Experimental results

Er13Ge6O31(OH) (R3) was studied experimentally, and its unit cell equals a = 15.617 Å, c = 9.398 Å.

As measured, CeNiGe2 (CeNiSi2 type) is found to have a unit cell of a = 4.244 Å, b = 16.647 Å, c = 4.199 Å.

Nb3Pt (Pm-3n, polycrystal, W3O type (cP8)) was studied experimentally, and its unit cell equals a = 5.154 Å.

As measured, KZnF3 (Pm-3m, cubic perovskite type (E21)) is found to have a unit cell of a = 4.06 Å.

As measured, Ca10(PO4)6(OH)2 (apatite) is found to have a unit cell of a = 9.421 Å.

As measured, Sr10(VO4)6(CuO2) (P63/m, apatite) is found to have a unit cell of a = 10.126 Å, c = 7.415 Å.

As measured, BaSO4 (barite) is found to have a unit cell of a = 7.157 Å, b = 8.881 Å, c = 5.454 Å.

As measured, Na2Cr2O7(H2O)2 is found to have a unit cell of a = 6.21 Å, b = 10.9 Å, c = 12.94 Å.